Laboratory data

composition, source, superconducting temperature [K]
"Mo3Os (Pm-3n, A15, quenched from 1950 C, order parameter 0.79)", experimental, 11.4
Ir, experimental, 0.1
KOs2O6 (beta-pyrochlore), experimental, 9.6
"Ti65Hf10Nb25 (polycrystal, annealed 1100 C, quenched, 99.9% cold deformed)", experimental, 6.8
"TmBa2Cu3O7 (polycrystal, orthorhombic Tm123, unsubstituted, hole concentration p/Cu = 0.340)", experimental, 89
"Nb3Os (Pm-3n, A15)", experimental, 1.1
"PdH (optimum, H-implanted at low temperature, H:Pd about 1)", experimental, 9
"HoMo6S8 (Chevrel phase, upper transition, reentrant below 0.65 K)", experimental, 2
Tl2Ba2CaCu2O8 (Tl2212), experimental, 110
BaPb0.7Bi0.3O3, experimental, 13
"HgBa2CuO4 (film, epitaxial, in situ sputtered)", experimental, 40
"Ga (film, β)", experimental, 6.4
K2RbC60, experimental, 21.5
Zr3Au, experimental, 0.98
"BiPd (BiPd type, oC32)", experimental, 3.7
URu2Si2, experimental, 1.3
"MgB2 (P6/mmm, film, AlB2 type, epitaxial film over 200 nm on c-plane sapphire, grown by HPCVD)", experimental, 40.5
YBa2Cu3O6.4, experimental, 33
Be22Tc (complex cubic), experimental, 5.25
Mo0.3053Re0.3053Ru0.3053Pd0.042Pt0.042C0.44 (fcc), experimental, 2.72
"HgBa2Ca2Cu3O8 (Hg-1223, tetragonal)", experimental, 134
"Ba2Eu0.9Pr0.1Cu3O7 (orthorhombic 1-2-3 perovskite, transition midpoint; oxygen content printed as 6+x, O7 nominal)", experimental, 82
"Hg (α, trigonal)", experimental, 4.15
"Tl2Ca2Ba2Cu3O10 (Tl-2223, tetragonal, average for as-grown crystals; nominal oxygen content, not determined)", experimental, 114
"YBa2Cu3O7 (film, zero resistance; oxygen content 7-x, x not stated; Cu-rich film on MgO)", experimental, 80.7
AsSn, experimental, 3.65
"C0.7N0.3Sr2CuO5.45 (powder, M-1201 type, tetragonal, onset, nominal starting composition, high-pressure synthesis)", experimental, 31
GdBa2Cu3O7, experimental, 90.9
"Tl0.75Bi0.25Sr2CuO5 (P4/mmm, ceramic, tetragonal, onset, annealed in air at 400 C for 1 h, oxygen content 5±δ)", experimental, 50
"Bi2Sr2Ca2Cu3O10 (oxygen-deficient, O10-y)", experimental, 110
"TaSe3 (monoclinic, normal-pressure form)", experimental, 2
GdBa2Cu3O6.55 (slowly cooled from 800 C), experimental, 50